Measured properties

compound & method & linear thermal expansion coefficient [10⁻⁶/K] \\
\hline
Mo0.66Re0.34 (50 wt% Re, well-annealed, provisional values, 2000 K) & experiment & 8.6 \\
Au & experiment & 15.3 \\
BN (P63/mmc, hexagonal, along a, 293 K) & experiment & -2.9 \\
Ni (573 K) & experiment & 15.9 \\
Al2O3 (R-3c, corundum) & experiment & 8.1 \\
GaNi (provisional recommended values, 600 K) & experiment & 20.2 \\
TaSi2 (hexagonal) & experiment & 8.9 \\
Al2O3 (ceramic, 99.5% alumina substrate, typical value) & experiment & 6.7 \\
Sr2MgMo0.8Nb0.2O6 (perovskite, oxygen-deficient, in air, 573 to 1273 K) & experiment & 13.7 \\
MgO (Fm-3m, periclase, nominal 20-1000 C mean, from bond distances, 293 to 1273 K) & experiment & 12.4 \\
Si (1500 K) & experiment & 4.556 \\
Li2Si2O5 (amorphous) & experiment & 11.01 \\
BeO (ceramic, ceramic of density 2.8 g/cm3, 298 to 973 K) & experiment & 8.4 \\
Al2O3 (ceramic, 99.5% alumina, sintered, not fully dense, 298 to 473 K) & experiment & 6.3 \\
W (polycrystal, 293 K) & experiment & 4.42 \\
ZnS (hexagonal, 100 K) & experiment & 2 \\
BN (ceramic, pressed ceramic, specific gravity 2.09-2.18, along perpendicular to pressing direction, 298 to 1273 K) & experiment & 0.46 \\
YB2 (along a, 300 to 900 K) & experiment & 9.4 \\
KCl (800 K) & experiment & 52.45 \\
ZrP2O7 (ceramic, 298 to 563 K) & experiment & 15.01 \\
ZrC (face-centred cubic, 293 to 873 K) & experiment & 6.7 \\
Al2O3 (ceramic) & experiment & 8.64 \\
Rh (Fm-3m, fcc (A1)) & experiment & 7.63 \\
CdS (polycrystal, pressed, 110 K) & experiment & 0 \\